## AgGaGeSe4 (tetragonal)
Measured results
band gap: 2.27 eV

## InP (iron-doped, 77 K)
Measured results
band gap: 1.45 eV

## GaAs (bulk, p-type)
Measured results
band gap: 1.43 eV

## Ba2BiInSe5 (Cmc21)
Measured results
band gap: 1.4 eV

## InP (zincblende, 300 K)
Measured results
band gap: 1.29 eV

## GaAs (F-43m, zincblende, direct, 300 K)
Measured results
band gap: 1.42 eV

## CdSe (bulk, direct)
Measured results
band gap: 1.74 eV

## AlAs (indirect, 300 K)
Measured results
band gap: 2.3 eV